compound & method & band gap [eV] \\
\hline
GaAs (F-43m, zincblende, 0 K) & experiment & 1.53 \\
TiO2 (indirect) & experiment & 3.2 \\
Al2Se3 (P63mc, wurtzite, 298 K) & experiment & 3.1 \\
GaN (P63mc, wurtzite) & experiment & 3.45 \\
InSb (0 K value from Varshni fit to temperature dependence, 0 K) & experiment & 0.24 \\
WSe2 (multilayer, approximate) & experiment & 1.2 \\
GaAs & experiment & 1.52 \\
CsF (direct) & experiment & 9.8 \\
SnSe2 (P-3m1, CdI2 type, indirect, forbidden transitions, optical absorption edge, 300 K) & experiment & 0.97 \\
P (red) & experiment & 1.5 \\
WS2 (approximate) & experiment & 1.3 \\
AlSb (linear extrapolation to 0 K) & experiment & 1.6 \\